Measured properties

Ag (in N2, 1193 K) by measurement -> mean surface energy 1.5 J/m²
MgO (powder, approximate surface enthalpy from heat of dissolution of powder) by measurement -> mean surface energy 1 J/m²
Ag (solid-vapour surface free energy, 1176 K) by measurement -> mean surface energy 1.1 J/m²
Au (in vacuum, 1193 to 1293 K) by measurement -> mean surface energy 1.4 J/m²
Au by measurement -> mean surface energy 1.5 J/m²
Ag (corrected for transverse grain boundaries in foils, 923 to 1123 K) by measurement -> mean surface energy 1.3 J/m²
Ti (surface tension of solid, 1873 K) by measurement -> mean surface energy 1.7 J/m²
Fe (delta, bcc, approximate, undoped iron, 1723 K) by measurement -> mean surface energy 2.1 J/m²